Values from experiment

According to lab measurements, Li (Im-3m, bcc, for Au, 318 to 423 K) has a diffusion prefactor D0 of 0.21 cm²/s.
In the laboratory, Th (β, 25-220 ppm O, for O, 1713 to 1973 K) shows a diffusion prefactor D0 of 0.0013 cm²/s.
According to lab measurements, Si (interstitial-limited, for Au, 973 to 1573 K) has a diffusion prefactor D0 of 0.00024 cm²/s.
In the laboratory, InSb (with activation energy 1.2 eV, for Cd) shows a diffusion prefactor D0 of 0.00013 cm²/s.
According to lab measurements, Nb (chemical diffusion, for N, 1073 to 1873 K) has a diffusion prefactor D0 of 0.061 cm²/s.
According to lab measurements, Pb (165 C to melting point, for Pb) has a diffusion prefactor D0 of 0.7 cm²/s.
In the laboratory, Ag (Fm-3m, fcc, lattice self-diffusion, for Ag) shows a diffusion prefactor D0 of 0.04 cm²/s.
According to lab measurements, GaSb (fast component, for Li, 550 to 930 K) has a diffusion prefactor D0 of 0.12 cm²/s.
According to lab measurements, Ag0.9952Sn0.0048 (polycrystal, for Ag, 973 to 1123 K) has a diffusion prefactor D0 of 0.13 cm²/s.
In the laboratory, HfC (for C, 2573 to 3273 K) shows a diffusion prefactor D0 of 8.6 cm²/s.
According to lab measurements, Cu0.56Zn0.44 (β brass, for Cu, 913 to 1143 K) has a diffusion prefactor D0 of 0.038 cm²/s.
According to lab measurements, Ni (for H, 670 to 1270 K) has a diffusion prefactor D0 of 0.007 cm²/s.
In the laboratory, Ni0.698Co0.302 (60Co tracer, for Co, 853 to 1253 K) shows a diffusion prefactor D0 of 0.4 cm²/s.
According to lab measurements, Ti (for Nb, 1273 to 1873 K) has a diffusion prefactor D0 of 0.005 cm²/s.
According to lab measurements, SiO2 (amorphous, vitreous, type I vitreous silica, for Na, 443 to 523 K) has a diffusion prefactor D0 of 2.1 cm²/s.
According to lab measurements, Fe0.9844Si0.0156 (14C tracer, for C, 773 to 1073 K) has a diffusion prefactor D0 of 0.4 cm²/s.